composition & method & magnetic order \\
\hline
YFeO3 (Pnma, with weak ferromagnetic moment) & experiment & antiferromagnetic \\
CoUO4 (4.2 K) & experiment & antiferromagnetic \\